Laboratory data

Q: What density has been measured for Fe (273 K)?
A: 7865 kg/m³.

Q: What density has been measured for CaC2 (293 K)?
A: 2210 kg/m³.